| Material | Band-gap energy (eV) |
|---|---|
| OsZr | 0 |
| OsSbS | 1.2 |
| NpOs2 | 0 |
| Sb2Os | 0.2 |